Laboratory data

Experiment gives U(UO2)3(PO4)2(OH)6(H2O)2 (Fddd, metavanmeersscheite, calculated from X-ray cell) a density of 4.49 g/cm³.

Experiment gives Na0.91Ca0.09Al1.09Si2.91O8 (plagioclase) a density of 2.61 g/cm³.

Experiments find that Pt0.949Ir0.051 has a density of 21.49 g/cm³.

Experiment gives Ce (293 K) a density of 6.68 g/cm³.

Experiments find that Ca3Al2(SiO4)3 (garnet, 298 K) has a density of 3.59 g/cm³.

Experiment gives Pt0.442Rh0.558 (nominal Pt-40 wt% Rh) a density of 16.6 g/cm³.

Experiments find that Zn (solid at the melting point) has a density of 6.84 g/cm³.

Experiment gives TiC (theoretical (fully dense)) a density of 4.95 g/cm³.

Experiment gives Rb2Be(SO4)2(H2O)2 (P21/c, calculated from X-ray cell) a density of 2.722 g/cm³.

Experiment gives Cu9Fe9S16 (P-42m, mooihoekite, from X-ray cell) a density of 4.37 g/cm³.

Experiment gives NaAlSi3O8 (albite, from specific gravity; up to 10% anorthite) a density of 2.62 g/cm³.

Experiments find that CaF2 (Eu-doped scintillator) has a density of 3.19 g/cm³.

Experiment gives KAlSi3O8 (C2/m, sanidine) a density of 2.58 g/cm³.

Experiment gives CuS (P63/mmc, covellite, X-ray density) a density of 4.676 g/cm³.

Experiment gives CuZn2 (danbaite, cubic, calculated from cell) a density of 7.36 g/cm³.

Experiments find that Yb (Im-3m, β, bcc, high-temperature phase, actual measurement temperature unclear) has a density of 6.53 g/cm³.

Experiment gives Mg3Pb3TeP2O14 (trigonal, calculated from X-ray cell) a density of 5.763 g/cm³.

Experiments find that CuTbPbS3 (orthorhombic) has a density of 6.701 g/cm³.

Experiment gives Zr (α, hexagonal, 293 K) a density of 6.45 g/cm³.

Experiments find that Cu1.80S (digenite, calculated from X-ray cell) has a density of 5.63 g/cm³.

Experiments find that Pu2Co (Fe2P type) has a density of 14 g/cm³.

Experiment gives La0.66Er2.34Ge1.28S7 (hexagonal, calculated from X-ray cell) a density of 5.572 g/cm³.

Experiments find that Hf (α) has a density of 13.3 g/cm³.

Experiments find that Si3N4 (theoretical (full) density) has a density of 3.18 g/cm³.